P2O5 (Pnma, orthorhombic) | measured | density 2.93 g/cm³
TiO2 (rutile, 293 K) | measured | density 4.264 g/cm³